Laboratory data

By experiment, one obtains for LiTaO3 (varies with Li/Ta ratio) a ferroelectric Curie temperature of 595 °C.
By experiment, one obtains for Bi3Ti1.5W0.5O9 (Cmc21, powder, Aurivillius, A2_1am) a ferroelectric Curie temperature of 735 °C.
Measurements on Pb(In0.5Nb0.5)O3 (pseudocubic perovskite, relaxor) yield a ferroelectric Curie temperature of 90 °C.
Measurements on BaTiO3 (ceramic, hydrothermal powder) yield a ferroelectric Curie temperature of 125 °C.
By experiment, one obtains for Ba2NaNb5O15 (tetragonal tungsten bronze) a ferroelectric Curie temperature of 560 °C.
Measurements on (NH4)2SO4 yield a ferroelectric Curie temperature of -49.5 °C.
Measurements on Bi0.78Ba0.22Fe0.74Zn0.02Ti0.24O3 (ceramic, perovskite, Mn-doped) yield a ferroelectric Curie temperature of 630 °C.
Measurements on Bi2NbO5F (Aurivillius (m = 1)) yield a ferroelectric Curie temperature of 30 °C.
Measurements on (Na0.5K0.5)0.97La0.01Nb0.95Ta0.05O3 (ceramic, perovskite) yield a ferroelectric Curie temperature of 340 °C.
Measurements on (Pb0.76Ca0.24)((Co0.50W0.50)0.04Ti0.96)O3 (ceramic, 2 mol% MnO added) yield a ferroelectric Curie temperature of 255 °C.
Measurements on Pb3NiNb2O9 (perovskite, relaxor) yield a ferroelectric Curie temperature of -120 °C.
Measurements on Sr4NaLiNb10O30 (tetragonal tungsten bronze) yield a ferroelectric Curie temperature of 260 °C.